formula, source, second-harmonic coefficient [pm/V]
"CdTe (at 28000 nm, d14)", experimental, 60